Q: What standard entropy has been measured for S (orthorhombic, 298 K)?
A: 31.86 J/(mol K).

Q: What standard entropy has been measured for ZnS (P63mc, wurtzite, 298.15 K)?
A: 58.8 J/(mol K).

Q: What standard entropy has been measured for V3O5 (298 K)?
A: 163 J/(mol K).

Task: give the experimental result for CaCO3 (298 K).
Answer: standard entropy 91.7 J/(mol K)

Q: What standard entropy has been measured for CdCl2 (298 K)?
A: 118.4 J/(mol K).

Q: What standard entropy has been measured for V2O3 (298 K)?
A: 98.07 J/(mol K).

Task: give the experimental result for Al6Si2O13 (298 K).
Answer: standard entropy 250 J/(mol K)

Task: give the experimental result for CaFe(SiO3)2 (hedenbergite, 298.15 K).
Answer: standard entropy 170.29 J/(mol K)

Task: give the experimental result for CdSe (α, 298.15 K).
Answer: standard entropy 86.3 J/(mol K)

Task: give the experimental result for PbBi6Te10 (298 K).
Answer: standard entropy 922 J/(mol K)

Task: give the experimental result for Co (III).
Answer: standard entropy 30 J/(mol K)

Task: give the experimental result for B4C (298 K).
Answer: standard entropy 27.1 J/(mol K)

Q: What standard entropy has been measured for MgSO4(H2O)7 (298.15 K)?
A: 372 J/(mol K).

Q: What standard entropy has been measured for CaSO4(H2O)2 (298.15 K)?
A: 194 J/(mol K).

Task: give the experimental result for H2SiO3 (298 K).
Answer: standard entropy 134 J/(mol K)

Q: What standard entropy has been measured for TiSi2 (298 K)?
A: 61.086 J/(mol K).

Q: What standard entropy has been measured for BiCl3 (298 K)?
A: 189.5 J/(mol K).

Task: give the experimental result for Nb (298 K).
Answer: standard entropy 37.7 J/(mol K)

Task: give the experimental result for FeOOH (goethite, 298 K).
Answer: standard entropy 60 J/(mol K)

Task: give the experimental result for BaCO3 (298 K).
Answer: standard entropy 112 J/(mol K)

Q: What standard entropy has been measured for Tl2O3 (298.15 K)?
A: 159 J/(mol K).

Q: What standard entropy has been measured for Ta2O5 (orthorhombic, 298 K)?
A: 143 J/(mol K).

Task: give the experimental result for Al2Si4O10(OH)2 (pyrophyllite, 298 K).
Answer: standard entropy 239.17 J/(mol K)

Task: give the experimental result for Na2HPO4(H2O)12 (298.15 K).
Answer: standard entropy 633.83 J/(mol K)

Task: give the experimental result for V2N (298 K).
Answer: standard entropy 53.4 J/(mol K)

Task: give the experimental result for MgO (microcrystalline, 298 K).
Answer: standard entropy 27.89 J/(mol K)

Task: give the experimental result for NH4Cl (solid, 298 K).
Answer: standard entropy 94.6 J/(mol K)

Task: give the experimental result for InS (298.15 K).
Answer: standard entropy 67 J/(mol K)

Q: What standard entropy has been measured for LiAl (298 K)?
A: 46.9 J/(mol K).

Task: give the experimental result for ThO2 (Fm-3m, thorianite).
Answer: standard entropy 65.2 J/(mol K)

Q: What standard entropy has been measured for Ag2S (orthorhombic)?
A: 144.08 J/(mol K).

Q: What standard entropy has been measured for CaF2 (Fm-3m, fluorite, 298 K)?
A: 68.9 J/(mol K).